Measured properties

Experiments find that CaF2 (for Ar, 973 to 1213 K) has an activation energy of diffusion of 579 kJ/mol. Experiments find that Mo (for Mo) has an activation energy of diffusion of 437 kJ/mol. Experiment gives Al (for H) an activation energy of diffusion of 45 kJ/mol. Experiment gives Cd (P63/mmc, hcp, for Cd, in the basal plane) an activation energy of diffusion of 82 kJ/mol. Experiment gives Fe (α, for Fe, 1081 to 1157 K) an activation energy of diffusion of 241 kJ/mol. Experiment gives TiO2 (about 150 ppm Al2O3 impurity, for O) an activation energy of diffusion of 251 kJ/mol. Experiment gives CaAl2Si2O8 (anorthite, for O) an activation energy of diffusion of 217 kJ/mol. Experiment gives Fe (Im-3m, α, for H) an activation energy of diffusion of 8.2 kJ/mol. Experiment gives U (γ, chemical diffusion, up to solubility limit, for Ce, 1073 to 1273 K) an activation energy of diffusion of 278 kJ/mol. Experiments find that Tl (for Tl) has an activation energy of diffusion of 84 kJ/mol. Experiment gives Fe (α, for H, 230 to 1100 K) an activation energy of diffusion of 10 kJ/mol. Experiment gives KCl (for Cl) an activation energy of diffusion of 193 kJ/mol. Experiments find that NbC (for C) has an activation energy of diffusion of 393 kJ/mol. Experiment gives Cu2O (for Cu, 1173 to 1323 K) an activation energy of diffusion of 100 kJ/mol. Experiment gives Fe (polycrystal, for Ni, 1258 to 1578 K) an activation energy of diffusion of 284 kJ/mol. Experiments find that Fe0.9669Cr0.0331 (polycrystal, α, paramagnetic, for Fe) has an activation energy of diffusion of 252 kJ/mol. Experiment gives Cu (Fm-3m, fcc, self-diffusion, for Cu, 973 to 1263 K) an activation energy of diffusion of 196 kJ/mol. Experiments find that Ag (for Tl, 918 to 1073 K) has an activation energy of diffusion of 159 kJ/mol. Experiments find that Cu0.98Al0.02 (interdiffusion, for Al, 973 to 1178 K) has an activation energy of diffusion of 160 kJ/mol. Experiment gives Pb (polycrystal, for Ag, 403 to 523 K) an activation energy of diffusion of 60 kJ/mol. Experiment gives Al (chemical diffusion, 0-2 at.% Cu, for Cu, 775 to 811 K) an activation energy of diffusion of 126 kJ/mol. Experiment gives Ni0.8Cr0.2 (for Ni) an activation energy of diffusion of 285 kJ/mol. Experiments find that V (Im-3m, bcc, for O) has an activation energy of diffusion of 125 kJ/mol. Experiment gives Cr2O3 (for Fe, 1173 to 1373 K) an activation energy of diffusion of 184 kJ/mol.